formula, source, diffusion prefactor D0 [cm²/s]
"Cd (P63/mmc, hcp, average of parallel and perpendicular to c, for Cd)", measured, 0.1
"Fe3Al2(SiO4)3 (almandine, for O, 1073 to 1273 K)", measured, 6e-05
"Fe3Al (A2/B2, approximate composition, for Mn)", measured, 11
"ZnSb (for Sb, 588 to 673 K)", measured, 4e-11
"Fe (for Sb, 1073 to 1173 K)", measured, 1100
"ZnSe (Se-saturated crystals, for Se, 1133 to 1293 K)", measured, 0.13
PbO (for Pb), measured, 100000
"Fe (δ, for Fe)", measured, 1.9
"Ni (above Curie temperature, for H)", measured, 0.0069
"Ti (dilute, for Si)", measured, 4.4e-07
Al (for Cu), measured, 0.084
"Ge (diamond, for Ge)", measured, 11
"Pr (for Au, 880 to 1020 K)", measured, 0.043
"PbS (interstitial Ni+, for Ni, 473 to 773 K)", measured, 18
"Ti (alpha, for Cr, along c, 875 to 1123 K)", measured, 0.022
"Si (for As, 1323 to 1623 K)", measured, 0.32
"U (γ, chemical diffusion, dilute solute, for Cr, 1173 to 1273 K)", measured, 0.7
"Ni (for Sb, 1203 to 1673 K)", measured, 3.9
"Ag (vacancy mechanism, for Au)", measured, 0.26
"Be (for He, 873 to 1173 K)", measured, 0.031
"In (for In, 403 to 422 K)", measured, 8
"Nb (Im-3m, bcc, for Nb)", measured, 1.1
"Pr (hcp, for Co)", measured, 0.047
"Fe (γ, chemical diffusion, 0-0.7 at.% Ti, for Ti, 1348 to 1498 K)", measured, 0.15